Measured properties

composition & method & second-harmonic coefficient [pm/V] \\
\hline
LiB3O5 (orthorhombic, d31) & experiment & -0.67 \\
CdSe & experiment & 18 \\